Reported measurements

## BaNd2S4 (Pnma, CaFe2O4 type)
Measured results
density: 4.8 g/cm³

## AgNO2 (orthorhombic, 299 K)
Measured results
density: 4.5 g/cm³

## Sr(NO3)2(H2O)4
Measured results
density: 2.2 g/cm³

## Ba2Cu2Fe12O22 (Y-type hexagonal ferrite)
Measured results
density: 5.5 g/cm³

## TiGeTe6 (monoclinic, X-ray density, 113 K)
Measured results
density: 6.4 g/cm³

## Ba8(BN2)5F (triclinic, calculated from X-ray cell)
Measured results
density: 4.7 g/cm³

## MgO(Al2O3)3.5 (spinel, 293 K)
Measured results
density: 3.6 g/cm³

## Pt (Fm-3m, fcc, X-ray density, 299 K)
Measured results
density: 21 g/cm³

## Nd2AlO3N (tetragonal, X-ray density from lattice parameters)
Measured results
density: 7.2 g/cm³

## Rb (specific gravity relative to water, 293 K)
Measured results
density: 1.5 g/cm³

## YbH2 (α)
Measured results
density: 8.1 g/cm³

## ZrB2 (ceramic)
Measured results
density: 6.1 g/cm³